Reported measurements

In the laboratory, CdSe (at 3390 nm, r33) shows a Pockels coefficient of 4.3 pm/V.
In the laboratory, CdSe (at 3390 nm, hexagonal, r13, unclamped) shows a Pockels coefficient of 1.8 pm/V.
In the laboratory, Ba2NaNb5O15 (at 633 nm, r33, unclamped, absolute value) shows a Pockels coefficient of 48 pm/V.
In the laboratory, NH4H2PO4 (tetragonal (-42m), r41) shows a Pockels coefficient of 24.5 pm/V.
According to lab measurements, AgGaS2 (at 633 nm, tetragonal (-42m), r63, unclamped) has a Pockels coefficient of 3 pm/V.
In the laboratory, RbH2PO4 (tetragonal, r63) shows a Pockels coefficient of 15.5 pm/V.
According to lab measurements, NH4H2PO4 (at 630 nm, r63, unclamped) has a Pockels coefficient of 8.5 pm/V.
According to lab measurements, La3Ga5.5Ta0.5O14 (r11, unclamped, 298 K) has a Pockels coefficient of -2.82 pm/V.
In the laboratory, KH2PO4 (tetragonal -42m, r63, clamped (high frequency)) shows a Pockels coefficient of 8.15 pm/V.
According to lab measurements, BaTiO3 (at 546 nm, r42, recalculated with birefringence 0.056, 298 K) has a Pockels coefficient of 1280 pm/V.
According to lab measurements, SiO2 (quartz, r41, low frequency (unclamped)) has a Pockels coefficient of 0.2 pm/V.
According to lab measurements, LiNbO3 (at 633 nm, r33, clamped, modulation 1 MHz to 1 THz) has a Pockels coefficient of 30.8 pm/V.
In the laboratory, InP (at 1500 nm, r41, clamped) shows a Pockels coefficient of -1.68 pm/V.
In the laboratory, Sr0.6Ba0.4Nb2O6 (film, at 633 nm, r33, unclamped, low-frequency modulation) shows a Pockels coefficient of 38.9 pm/V.
According to lab measurements, NH4H2PO4 (tetragonal, r63) has a Pockels coefficient of -8.5 pm/V.
In the laboratory, LiTaO3 (effective transverse coefficient r_c) shows a Pockels coefficient of 22 pm/V.
According to lab measurements, ZnS (P63mc, at 630 nm, wurtzite, r33, clamped, magnitude; sign opposite to r13) has a Pockels coefficient of 1.85 pm/V.
According to lab measurements, CdS (greenockite, r13, clamped) has a Pockels coefficient of 1.1 pm/V.
In the laboratory, LiNbO3 (at 633 nm, r51 = r42) shows a Pockels coefficient of 28 pm/V.
According to lab measurements, KNbO3 (at 632.8 nm, orthorhombic mm2, r13, unclamped) has a Pockels coefficient of 34 pm/V.
According to lab measurements, Pb0.92La0.08(Zr0.65Ti0.35)0.98O3 (film, r33, (101)-oriented film on SrTiO3) has a Pockels coefficient of 68 pm/V.
In the laboratory, Ba0.75Sr0.25Nb2O6 (at 488 nm) shows a Pockels coefficient of 45 pm/V.
According to lab measurements, LiNbO3 (effective coefficient rc) has a Pockels coefficient of 19 pm/V.
In the laboratory, CdS (P63mc, greenockite, r13) shows a Pockels coefficient of 3.1 pm/V.